Values from experiment

By experiment, one obtains for LaAs2 (C2/c, high-temperature LaAs2 type (above 750 C), B2/b setting, gamma = 135.16 deg) a density of 6.389 g/cm³.

By experiment, one obtains for PoO2 a density of 8.96 g/cm³.

By experiment, one obtains for Cu2O (cuprite, specific gravity, natural mineral) a density of 6.16 g/cm³.

By experiment, one obtains for NiIn2S4 (Fd-3m, spinel, 298 K) a density of 4.71 g/cm³.

Measurements on AgCl (solid at melting point, 728 K) yield a density of 5.26 g/cm³.

By experiment, one obtains for Ti2AlN (H phase, from X-ray lattice parameters) a density of 4.29 g/cm³.

By experiment, one obtains for VC (X-ray (theoretical) density) a density of 5.81 g/cm³.

Measurements on Co2C (orthorhombic) yield a density of 7.67 g/cm³.

By experiment, one obtains for Si3N4 (theoretical density) a density of 3.19 g/cm³.

By experiment, one obtains for MgAl2(SO4)4(H2O)22 (pickeringite) a density of 1.79 g/cm³.

By experiment, one obtains for Pr (293 K) a density of 6.769 g/cm³.

By experiment, one obtains for Sb (R-3m, A7) a density of 6.688 g/cm³.

Measurements on TiFeSi (Ima2, ordered Fe2P-type superstructure, orthorhombic, directly measured density) yield a density of 5.57 g/cm³.

Measurements on TiC (theoretical density) yield a density of 4.95 g/cm³.

By experiment, one obtains for KB5O8(H2O)4 (Aea2, santite) a density of 1.735 g/cm³.

Measurements on Cu (commercial grade, 1273 K) yield a density of 8.41 g/cm³.

By experiment, one obtains for Nd6Ge3S14 (hexagonal, Dy6Ge2.5S14 type) a density of 4.91 g/cm³.

Measurements on Ce2(SO4)3(H2O)9 (hexagonal, 298 K) yield a density of 2.831 g/cm³.

Measurements on Cu0.902Zn0.098 (α (fcc), 90-10 brass by weight, 298 K) yield a density of 8.8 g/cm³.

By experiment, one obtains for BaSO4 (Pnma, barite, specific gravity) a density of 4.5 g/cm³.

By experiment, one obtains for Sm3Fe24.0Cr5.0 (C2/m, powder) a density of 7.857 g/cm³.

By experiment, one obtains for Yb2(SO4)3(H2O)8 (C2/c) a density of 3.286 g/cm³.

Measurements on CoSO4 (rhombic, 298 K) yield a density of 3.71 g/cm³.

By experiment, one obtains for AgI (iodargyrite) a density of 5.683 g/cm³.

Measurements on (NH4)2MnF5 (Pnma) yield a density of 2.34 g/cm³.

Measurements on Ag0.597Pd0.403 yield a density of 11 g/cm³.

By experiment, one obtains for Zr (β, high-temperature phase) a density of 6.41 g/cm³.

By experiment, one obtains for CaAl12O19 (P63/mmc, magnetoplumbite) a density of 3.79 g/cm³.

By experiment, one obtains for SiH0.35 (amorphous, film, hydrogenated amorphous silicon, contains microvoids) a density of 1.92 g/cm³.

Measurements on SnO2 (cassiterite) yield a density of 6.99 g/cm³.

By experiment, one obtains for Mg9(SiO4)4F2 (clinohumite) a density of 3.21 g/cm³.

Measurements on Al (fcc, 99.996% pure) yield a density of 2.7 g/cm³.